According to lab measurements, TlCu7Se4 (crookesite, calculated from X-ray cell) has a density of 7.443 g/cm³.